Reported measurements

SiC (hexagonal α, 298 K) by measurement -> standard entropy 16.48 J/(mol K)
ZnCO3 (smithsonite, 298 K) by measurement -> standard entropy 82.4 J/(mol K)
H4SiO4 (298.15 K) by measurement -> standard entropy 190 J/(mol K)
WCl6 (α1, 298 K) by measurement -> standard entropy 238.49 J/(mol K)
B (crystalline, 298.15 K) by measurement -> standard entropy 5.9 J/(mol K)
Li2Se (298.15 K) by measurement -> standard entropy 71.13 J/(mol K)
HgS (F-43m, metacinnabar, 298 K) by measurement -> standard entropy 88.7 J/(mol K)
ZnSO4 (Pnma, orthorhombic, 298 K) by measurement -> standard entropy 110.5 J/(mol K)
CoS (298.15 K) by measurement -> standard entropy 46.35 J/(mol K)
Na4SiO4 (monoclinic, 298 K) by measurement -> standard entropy 196 J/(mol K)
RbCl by measurement -> standard entropy 94.56 J/(mol K)
Pr (α, 298 K) by measurement -> standard entropy 73.2 J/(mol K)
Al (298 K) by measurement -> standard entropy 28 J/(mol K)
TeO2 (298 K) by measurement -> standard entropy 69.89 J/(mol K)
BeO (298 K) by measurement -> standard entropy 14 J/(mol K)
NaI (298 K) by measurement -> standard entropy 98.3 J/(mol K)